Laboratory data

Task: give the experimental result for GaAs (at 5000 nm, cubic).
Answer: refractive index 3.3

Q: What refractive index has been measured for ZnSe (polycrystal, at 5000 nm, hot-pressed)?
A: 2.4.

Task: give the experimental result for Na0.482Ca0.518Al1.518Si2.482O8 (at 589 nm, plagioclase (labradorite), high-temperature, middle principal value).
Answer: refractive index 1.6

Task: give the experimental result for ZnS (at 632 nm, cubic, 298 K).
Answer: refractive index 2.4

Task: give the experimental result for NaAl11O17 (at 589 nm, beta alumina, in the basal plane).
Answer: refractive index 1.7

Q: What refractive index has been measured for NaAl11O17 (at 589 nm, β-alumina, in the basal plane)?
A: 1.7.

Task: give the experimental result for CdTe (polycrystal, at 5000 nm, hot-pressed).
Answer: refractive index 2.7

Q: What refractive index has been measured for Na2BaMnTiB2Si6O20 (P6/m, at 589 nm, tienshanite, in the basal plane)?
A: 1.7.

Q: What refractive index has been measured for TiO2 (P42/mnm, at 589 nm, rutile, birefringent crystal)?
A: 2.7.

Q: What refractive index has been measured for NaPrSiO4 (at 589 nm, hexagonal, nepheline type, along c)?
A: 1.9.

Task: give the experimental result for LaF3 (approximate).
Answer: refractive index 1.6

Q: What refractive index has been measured for CaO2 (at 589 nm)?
A: 1.9.

Task: give the experimental result for Zn2(AsO4)(OH) (at 589 nm, adamite, natural crystal from Mapimi; indices vary with composition, greatest principal value).
Answer: refractive index 1.8

Q: What refractive index has been measured for Fe2(SeO3)3(H2O)6 (at 589 nm, mandarinoite)?
A: 1.8.

Q: What refractive index has been measured for K2MnF5(H2O) (P21/m, at 656 nm, greatest principal value)?
A: 1.4.

Q: What refractive index has been measured for Pb5(VO4)3Cl (at 589 nm, vanadinite, along c)?
A: 2.3.

Q: What refractive index has been measured for Pb4O2SiO4 (at 589 nm, least principal value)?
A: 2.3.

Task: give the experimental result for ZnS (film, at 550 nm).
Answer: refractive index 2.4

Task: give the experimental result for Al2O3 (at 61996 nm, sapphire, in the basal plane).
Answer: refractive index 3.2

Q: What refractive index has been measured for Al2O3 (ceramic, visible light)?
A: 1.8.

Q: What refractive index has been measured for NaMg(SO4)(OH)(H2O)2 (P21/m, at 589 nm, uklonskovite, greatest principal value)?
A: 1.5.

Q: What refractive index has been measured for Tl2Zn(SO4)2(H2O)6 (at 589 nm, least principal value)?
A: 1.6.

Q: What refractive index has been measured for Al2(UO2)3(PO4)2(OH)6(H2O)10 (P21/c, at 589 nm, phuralumite, middle principal value)?
A: 1.6.

Task: give the experimental result for NaAlSi3O8 (at 589 nm, low albite, Al,Si-ordered, greatest principal value).
Answer: refractive index 1.5

Task: give the experimental result for TlGa(SO4)2(H2O)12 (at 431 nm, alum, 283 to 293 K).
Answer: refractive index 1.5

Task: give the experimental result for Fe3(AsO4)2(H2O)8 (at 589 nm, symplesite, greatest principal value).
Answer: refractive index 1.7

Q: What refractive index has been measured for SiO2 (at 589 nm, quartz, typical value, along c)?
A: 1.6.

Q: What refractive index has been measured for CaAl4O7 (at 589 nm, middle principal value)?
A: 1.6.

Q: What refractive index has been measured for GeO2 (at 589 nm, 6-coordinate polymorph)?
A: 2.

Q: What refractive index has been measured for BaF2 (at 632 nm)?
A: 1.5.

Q: What refractive index has been measured for Mg3Si2O5(OH)4 (at 589 nm, antigorite, mean refractive index)?
A: 1.6.

Q: What refractive index has been measured for Ag (at 1500 nm)?
A: 0.45.